Experimental results

## SrLaAlO4 (film, 100 nm strained film on SrTiO3)
Experimental results
unit cell: c = 12.77 Å

## Mo2C (orthorhombic)
Experimental results
unit cell: a = 4.735 Å, b = 6.038 Å, c = 5.208 Å

## NdTiO3 (orthorhombic, Pbnm, 298 K)
Experimental results
unit cell: a = 5.495 Å, c = 7.779 Å

## Cd0.47Mn0.53S (P63mc, wurtzite, phase-boundary composition at 1000 C, along a)
Experimental results
unit cell: a = 4.06 Å